What is the band gap of CuIn5Se8? It is 1.32 eV.

For CuInSnSe4, E_g = 0.71 eV.

Zn2In2O5 is a semiconductor with a band gap of around 2.9 eV.

Tetraindium triselenide possesses a band gap of 0.65 eV.